Laboratory data

compound & method & thermal conductivity [W/(m K)] \\
\hline
H2O (P63/mmc, ice Ih, 263 K) & experiment & 2.2 \\
Bi2Te2.925Se0.075 (n-type, lattice part, in the basal plane, 298 K) & experiment & 1.3 \\
MgAl2O4 (Fd-3m, ceramic, spinel, 873 K) & experiment & 8 \\
Tm (300 K) & experiment & 17 \\
RbI (84 K) & experiment & 9.9 \\
Mg (373 K) & experiment & 159 \\
Zn (pure, redistilled, cast, 223 K) & experiment & 113 \\
MgO (ceramic, 773 K) & experiment & 14 \\
TiC (zero porosity, 293 K) & experiment & 36 \\
Nb (273 K) & experiment & 52 \\
SiO2 (quartz) & experiment & 7.7 \\
UO2.02 (7.3% porosity, 1070 K) & experiment & 2.9 \\
C (Fd-3m, diamond, type IIa, nitrogen-free) & experiment & 2400 \\
Pt (293 K) & experiment & 69 \\
Zn (P63/mmc, hcp, 293 K) & experiment & 111 \\
KH2PO4 (along a, 319 K) & experiment & 1.3 \\
Ag8GeS6 & experiment & 0.3 \\
ZrH1.85 (polycrystal, 293 K) & experiment & 28 \\
CaCO3 (R-3c, calcite, in the basal plane, 195 K) & experiment & 5.7 \\
Ni (total, at twice the Debye temperature) & experiment & 61 \\
ZrN (cubic) & experiment & 20 \\
Al2O3 (ceramic, 99% alumina, 298 K) & experiment & 33 \\
Cu0.7Zn0.3 & experiment & 111 \\
Mg (hcp) & experiment & 157 \\
CsAg5Te3 (lattice part) & experiment & 0.18 \\
CaCO3 (R-3c, calcite, in the basal plane, 250 K) & experiment & 5.1 \\
MoSe2 (film, exfoliated, 140 nm thick, in the basal plane, 300 K) & experiment & 20 \\
MgAl2O4 (Fd-3m, ceramic, spinel, 373 K) & experiment & 15 \\
TeBr4 (298 K) & experiment & 0.8 \\
Y3Al5O12 (Ia-3d, garnet, 100 K) & experiment & 55 \\
Nd2Zr2O7 & experiment & 1.6 \\
CeS (293 K) & experiment & 20 \\